Experimental results

compound	bond length (experimental) [Å]
Fe (bcc, for Fe-Fe, 298 K)	2.485
Tl0.95Ba2Nd0.5Ca0.5Cu2O6.86 (shortest, Ba-O(3), for Ba-O)	2.703